Values from experiment

[lab-measured] Li2SO4(H2O): piezoelectric coefficient d21 = 3.87 pC/N
[lab-measured] Li2SO4(H2O)1 (monoclinic, 298 K): piezoelectric coefficient d21 = 3.87 pC/N